Measured properties

composition & method & optical gap [eV] \\
\hline
In2O3 (film, printed 2D film about 3.2 nm thick, optical absorption) & experiment & 3.7 \\
CdS (film, In-doped, spray-deposited at 490 C) & experiment & 2.44 \\
InP (F-43m, zincblende, 297 K) & experiment & 1.26 \\
Sb2Te3 (R-3m, rhombohedral, optical absorption, 300 K) & experiment & 0.3 \\
LaVO3 (film, photo-responsivity onset) & experiment & 1.12 \\
B (R-3m, α-rhombohedral, indirect allowed interband transition, optical) & experiment & 2.06 \\
Zr3N4 (film, orthorhombic, indirect, optical transmittance) & experiment & 1.8 \\
Sn0.925Mg0.075O2 (film, direct-gap plot, spin-coated on quartz, nominal Mg content, transmission Tauc plot) & experiment & 3.7 \\
CdGa2Se4 (I-4, defect chalcopyrite, direct, unpolarized absorption) & experiment & 2.32 \\
GaAs & experiment & 1.52 \\
CsVO3 (approximate absorption edge) & experiment & 3.4 \\
AgCl (indirect exciton gap, low temperature) & experiment & 3.25 \\
SnS (film, orthorhombic, polycrystalline, p-type, chemical solution deposited) & experiment & 1.28 \\
TiO2 (I41/amd, film, anatase, two layers, 95 nm, annealed at 600 C, 33% porosity, Tauc plot) & experiment & 3.5 \\
Si0.63Ge0.37 (amorphous, film, hydrogenated (a-SiGe:H), Tauc plot) & experiment & 1.48 \\
Si (amorphous, film, hydrogenated a-Si:H, parallel-plate PECVD, transmittance/reflectance) & experiment & 1.64 \\